Laboratory data

formula	piezoelectric coefficient e14 (measured) [C/m²]
Bi12GeO20 (I23, 300 K)	0.99